{"formula": "K3Li2Nb5O15 (tetragonal, small-signal, along a, 298 K)", "source": "experimental", "static permittivity": 309}
{"formula": "Pb0.4Ca0.6(Fe0.5Nb0.5)0.9Ti0.1O3 (ceramic, complex perovskite, at microwave frequency)", "source": "experimental", "static permittivity": 95}
{"formula": "GaAs (low frequency, 298 K)", "source": "experimental", "static permittivity": 13}
{"formula": "Sr(Sm0.5Ta0.5)O3 (ceramic, at 8.5 GHz)", "source": "experimental", "static permittivity": 27.7}
{"formula": "CaLa2Nd2Ti4O15 (ceramic, at 8.3 GHz)", "source": "experimental", "static permittivity": 42.3}
{"formula": "SnO2 (from infrared, 10-50 um, along c, 298 K)", "source": "experimental", "static permittivity": 9}
{"formula": "Al2O3 (ceramic, sintered substrate, rounded value)", "source": "experimental", "static permittivity": 9}
{"formula": "Ba0.4Sr0.6La4Ti4O15 (ceramic, at microwave frequency)", "source": "experimental", "static permittivity": 45.4}
{"formula": "Ba3ZnNb2O9 (ceramic, microwave frequency, sintered at 1350 C)", "source": "experimental", "static permittivity": 39.5}
{"formula": "Ca0.6Li0.14Nd0.18La0.04TiO3 (ceramic, at microwave (GHz) frequency)", "source": "experimental", "static permittivity": 142}
{"formula": "LiNbO3 (unclamped, in the basal plane)", "source": "experimental", "static permittivity": 85}
{"formula": "Ba0.9Ca0.1Ti0.85Zr0.15O3 (ceramic)", "source": "experimental", "static permittivity": 4821}
{"formula": "NdYBaZn0.45Cu0.55O5 (at microwave frequency)", "source": "experimental", "static permittivity": 17.1}
{"formula": "GaAs (high resistivity, typical at microwave frequencies)", "source": "experimental", "static permittivity": 13}
{"formula": "Sr2YNbO6 (ceramic, microwave frequency)", "source": "experimental", "static permittivity": 32}
{"formula": "ZrO2 (film, solution-processed, annealed at 350 C)", "source": "experimental", "static permittivity": 15.4}